Gap
- ZnYb2S4: 2.5 eV
- Cu0.7Zn0.3: 0 eV